Measurements on CsSrCl3 yield a melting point of 842 °C.